[lab-measured] YBr3(H2O)6 (monoclinic): unit cell = a = 9.963 Å, b = 6.716 Å, c = 8.084 Å
[lab-measured] KAlSi3O8 (I4/m, hollandite, high-pressure form): unit cell = a = 9.38 Å, c = 2.74 Å
[lab-measured] (ZrO2)0.98(Y2O3)0.02 (P42/nmc, tetragonal, fluorite-type non-primitive cell, 1173 K): unit cell = a = 5.136 Å, c = 5.229 Å
[lab-measured] ErFeMnO4 (R-3m, (1,1)-type): unit cell = a = 3.48 Å, c = 25.55 Å
[lab-measured] NiMnO2(OH) (powder, A21am setting; hydrogen omitted from formula on card, 296 K): unit cell = a = 2.861 Å, b = 14.648 Å, c = 5.27 Å
[lab-measured] Na2Ca(PO4)F (nacaphite): unit cell = b = 24.443 Å, c = 7.102 Å
[lab-measured] La2MgNi9 (R-3m, PuNi3 type): unit cell = a = 5.034 Å, c = 24.276 Å
[lab-measured] Na7Rb(CoO3)2: unit cell = a = 10.847 Å, b = 4.376 Å, c = 10.72 Å
[lab-measured] Ca2SiO4 (P-3m1, powder, α, 1773 K): unit cell = c = 7.307 Å
[lab-measured] Co3Sn2S2 (rhombohedral): unit cell = a = 5.371 Å
[lab-measured] Pr5Co19B6 (P6/mmm, 298 K): unit cell = c = 16.57 Å
[lab-measured] CsTb(SO4)2(H2O)4: unit cell = a = 6.508 Å, b = 19.006 Å, c = 8.778 Å
[lab-measured] U2Ti4O12(OH)2 (orthobrannerite, metamict mineral recrystallised by heating): unit cell = a = 7.37 Å, b = 11.67 Å, c = 6.33 Å
[lab-measured] Ag0.167TiS2 (P-3m1, powder, stage I, 1123 K): unit cell = a = 3.468 Å, c = 6.225 Å
[lab-measured] ZnTh(NO3)6(H2O)8: unit cell = a = 9.08 Å, b = 8.75 Å, c = 13.63 Å
[lab-measured] Mn0.03Ga0.97S1.485 (P63mc, wurtzite, solid solution quenched from 1000 °C): unit cell = a = 3.699 Å, c = 6.033 Å
[lab-measured] ErMnO3 (GdFeO3 type, Pbnm setting): unit cell = a = 5.24 Å, b = 5.823 Å, c = 7.344 Å
[lab-measured] In2Se3 (β, wurtzite type): unit cell = a = 7.11 Å, c = 19.3 Å
[lab-measured] Ca5(SiO4)2(OH)2 (calcium chondrodite, unique axis c, gamma 108.32 deg): unit cell = a = 8.921 Å, b = 11.448 Å, c = 5.076 Å
[lab-measured] LiPr(SO4)2 (monoclinic, P21/b setting, unique axis c, gamma 105.25 deg): unit cell = a = 13.69 Å, b = 7.005 Å, c = 6.692 Å
[lab-measured] MnO2 (tetragonal): unit cell = a = 4.44 Å, c = 2.89 Å
[lab-measured] KTiS2 (powder): unit cell = a = 3.488 Å, c = 22.83 Å
[lab-measured] Cu1.75Fe0.05S ((FCC)1, 353 K): unit cell = a = 5.586 Å
[lab-measured] Cs3Fe2F9 (P63/mmc): unit cell = a = 6.347 Å, c = 14.805 Å